Measured properties

By experiment, one obtains for FeAs (Pnma, MnP type, for Fe-As) a bond length of 2.43 Å.
By experiment, one obtains for NdAl3(BO3)4 (R32, B(1)-O(1), for B-O) a bond length of 1.392 Å.
By experiment, one obtains for SnBr2 (for Sn-Br) a bond length of 2.81 Å.
Measurements on Co74B26 (amorphous, for Co-Co, 298 K) yield a bond length of 2.57 Å.
By experiment, one obtains for Y3Al5O12 (8-coordinate Y, 4 longer bonds, for Y-O) a bond length of 2.432 Å.
Measurements on Lu2SiO5 (C2/c, Ce-doped, mean of seven-coordinate Lu1 site, for Lu-O, 298 K) yield a bond length of 2.3229 Å.
Measurements on NiF2 (P42/mnm, rutile, shorter of two distances in octahedron, for Ni-F) yield a bond length of 1.98 Å.
By experiment, one obtains for EuCu2Si2 (I4/mmm, ThCr2Si2 type, for Si-Si) a bond length of 2.477 Å.
Measurements on Cu(H2O)4TiF6(NH4F) (P4/n, shortest of three inequivalent Ti-F distances, for Ti-F) yield a bond length of 1.838 Å.
By experiment, one obtains for Re (for Re-Re) a bond length of 2.75 Å.
Measurements on WO2 (monoclinic MoO2 type, short cation-cation distance in alternating chain, for W-W) yield a bond length of 2.49 Å.
By experiment, one obtains for Hg2Cl2 (I4/mmm, calomel, for Hg-Hg) a bond length of 2.596 Å.
Measurements on AlO(OH) (Pnma, diaspore, shortest Al-O distance, for Al-O) yield a bond length of 1.85 Å.
By experiment, one obtains for KTaO3 (perovskite, for K-O) a bond length of 2.82 Å.
By experiment, one obtains for SnSe (Cmcm, powder, β, TlI type (B33), high-temperature phase, above 800 K, for Sn-Se) a bond length of 2.76 Å.
Measurements on KXeO3F (shorter of two bridging Xe-F distances, for Xe-F) yield a bond length of 2.36 Å.